As measured, BaTiO3 (perovskite, cubic to tetragonal transition on cooling, approximate) is found to have a ferroelectric Curie temperature of 396 K.

TlGaSe2 was studied experimentally, and its ferroelectric Curie temperature equals 107 K.

As measured, (NH4)2SO4 is found to have a ferroelectric Curie temperature of 223.5 K.

BaTiO3 (cubic paraelectric to tetragonal ferroelectric transition) was studied experimentally, and its ferroelectric Curie temperature equals 393 K.